According to lab measurements, InSb (zincblende, donor, Sb site, 1s ground state, for Te) has a defect level below the conduction band of 0.6 meV.

In the laboratory, GaN (donor, for Si) shows a defect level below the conduction band of 28.8 meV.

According to lab measurements, GaAs (F-43m, zincblende, donor, As site, 1s ground state, for S) has a defect level below the conduction band of 5.87 meV.

In the laboratory, CdF2 (shallow donor, thermal ionization energy, extrapolated to zero impurity concentration, for Y) shows a defect level below the conduction band of 110 meV.

In the laboratory, SiC (F-43m, 3C, donor, for N) shows a defect level below the conduction band of 48 meV.

According to lab measurements, Cd0.85Mn0.15Te (film, donor, approximate value and composition, for In) has a defect level below the conduction band of 130 meV.

According to lab measurements, SiC (P63mc, 4H, donor, hexagonal site, for N) has a defect level below the conduction band of 66 meV.

According to lab measurements, Si (donor, ground state A1, for As) has a defect level below the conduction band of 53.7 meV.